Reported measurements

composition, source, breakdown field [MV/cm]
"Ta2O5 (film, destructive breakdown, MOCVD film on Si with thin interfacial SiO2, Al gate)", lab-measured, 1.3
"AlN (film, low-pressure MOCVD film on GaAs)", lab-measured, 4
"Ge3N4 (amorphous, film, smooth layer grown by thermal nitridation)", lab-measured, 3
"PbNb2O6 (film, self-healing breakdown)", lab-measured, 1.5
"Ga0.47In0.53As (F-43m, zincblende, doping dependent, 300 K)", lab-measured, 0.1
CaF2, lab-measured, 3
"SiO2 (amorphous, approximate, 300 K)", lab-measured, 5
NaCl (DC), lab-measured, 1.5
"Al2O3 (film, RF sputtered)", lab-measured, 1
"SiO2 (amorphous, film, thermal oxide grown on single-crystal silicon, typical value)", lab-measured, 10
"SiC (F-43m, 3C)", lab-measured, 1.3
"KF (optical-frequency field, bulk, uncertain up to 50%)", lab-measured, 8.3